CuTe2I (monoclinic) | measured | unit cell a = 8.672 Å, b = 4.881 Å, c = 16.493 Å
MnCe3GaS7 (P63) | measured | unit cell a = 10.1 Å, c = 6.07 Å
SiP2O7 (Pa-3, AI (cubic)) | measured | unit cell a = 22.428 Å
TiRh3 (73 to 80 at% Rh, annealed 1500 C) | measured | unit cell a = 3.823 Å
Mg3V2O8 (powder, orthorhombic) | measured | unit cell a = 6.053 Å, b = 11.442 Å, c = 8.33 Å
GaN (P63mc, wurtzite) | measured | unit cell c = 5.187 Å
In4GeSe4 (cubic) | measured | unit cell a = 12.483 Å
Nd1.1313Fe4B4 (Fe-B sublattice subcell of composite structure, 298 K) | measured | unit cell c = 3.904 Å
Ni (powder, standard reference value, from (222) reflection) | measured | unit cell a = 3.524 Å
Co0.2Mn0.8P (MnP type) | measured | unit cell a = 5.239 Å, b = 3.163 Å, c = 5.885 Å
UGaCo (P-62m, Fe2P type, 298 K) | measured | unit cell a = 6.691 Å
Co(H2O)6SiF6 (J6_1 type) | measured | unit cell a = 9.33 Å, c = 9.72 Å
TiC (face-centred cubic) | measured | unit cell a = 4.32 Å
N (Pa-3, α, solid nitrogen, below -237.6 C) | measured | unit cell a = 5.661 Å
MnS2 (Pa-3, pyrite, 294 K) | measured | unit cell a = 6.1 Å
Al4CoLa (orthorhombic) | measured | unit cell a = 7.701 Å, b = 4.082 Å, c = 7.023 Å
W2C (hexagonal) | measured | unit cell c = 4.726 Å
W2B (tetragonal) | measured | unit cell c = 4.7 Å
TaO (Fm-3m, NaCl type) | measured | unit cell a = 4.422 Å
Cu (Fm-3m, polycrystal, fcc, electrodeposited, 99.8% pure) | measured | unit cell a = 3.608 Å
Na9K3Fe(SO4)6(OH)3(H2O)9 | measured | unit cell a = 10.86 Å, c = 24.87 Å
Cu2FeSiS4 (orthorhombic) | measured | unit cell c = 6.16 Å
LiH (Fm-3m, rock salt) | measured | unit cell a = 4.1 Å
ZnTe6O13 (86 K) | measured | unit cell a = 10.128 Å, c = 18.948 Å